Measurements on HBr(H2O)2 (solid) yield a melting point of -11 °C.
By experiment, one obtains for SrSi a melting point of 1140 °C.
By experiment, one obtains for Ag2Te a melting point of 957 °C.
By experiment, one obtains for RbAlCl4 a melting point of 332 °C.
By experiment, one obtains for Au0.95Cu0.05 (solidus, on cooling) a melting point of 1010 °C.
Measurements on Sc (β bcc) yield a melting point of 1540 °C.
Measurements on (N2H4)2(H2SO4) yield a melting point of 104 °C.
Measurements on K2Si2O5 (orthorhombic) yield a melting point of 1020 °C.
By experiment, one obtains for CaBr2 (rhombic) a melting point of 742 °C.
By experiment, one obtains for Dy2Si2O7 a melting point of 1720 °C.
Measurements on TeF6 (sublimes at 1 atm) yield a melting point of -38 °C.
By experiment, one obtains for TeF6 a melting point of -38 °C.